Values from experiment

K2H(IO3)2Cl (at 530 nm, along c, 298 K) | lab-measured | refractive index 1.77
CaHPO4(H2O)2 (Cc, at 589 nm, brushite, least principal value) | lab-measured | refractive index 1.539
PbBr2 (white light) | lab-measured | refractive index 2.53
PbFe6(SO4)4(OH)12 (at 589 nm, plumbojarosite, in the basal plane) | lab-measured | refractive index 1.875
ZnSe (film, at 550 nm) | lab-measured | refractive index 2.65
Ge (infrared ATR crystal) | lab-measured | refractive index 4
FeSO4(OH)(H2O)2 (at 589 nm, butlerite, least principal value) | lab-measured | refractive index 1.588
KH2PO4 (at 546 nm, in the basal plane) | lab-measured | refractive index 1.51
Cu (film, at 1000 nm, thin film deposited in vacuum) | lab-measured | refractive index 0.197
Ca0.7Fe1.3Si2O6 (at 589 nm, clinopyroxene, greatest principal value) | lab-measured | refractive index 1.765
Ca2(SO4)2(H2O) (at 589 nm, bassanite, least principal value) | lab-measured | refractive index 1.55
TiO2 (white pigment) | lab-measured | refractive index 2.5
Cs2Mn(SO4)2(H2O)6 (at 589 nm, Tutton's salt, least principal value) | lab-measured | refractive index 1.4946
BaB2O4 (at 1064 nm, β, along c, 293 K) | lab-measured | refractive index 1.54
Cu2(AsO4)(OH) (at 589 nm, olivenite, natural, Chuquicamata, least principal value) | lab-measured | refractive index 1.78
ZnAl2O4 (ceramic) | lab-measured | refractive index 1.79
NH4MgPO4(H2O)6 (Pmn21, at 589 nm, struvite, greatest principal value) | lab-measured | refractive index 1.504
Ba(ClO3)2(H2O) (monoclinic, single value) | lab-measured | refractive index 1.577
NaB3O5 (at 589 nm, greatest principal value) | lab-measured | refractive index 1.583
AlO(OH) (Pnma, at 589 nm, diaspore, greatest principal value) | lab-measured | refractive index 1.741
LiNO3(H2O)3 (at 589 nm, middle principal value) | lab-measured | refractive index 1.49
Na2WO4(H2O)2 (at 589 nm, least principal value, 298 K) | lab-measured | refractive index 1.5526
MgTiO3 (at 589 nm, middle principal value) | lab-measured | refractive index 2.31
CaNa2P2O7(H2O)4 (Pc, at 589 nm, canaphite, middle principal value) | lab-measured | refractive index 1.502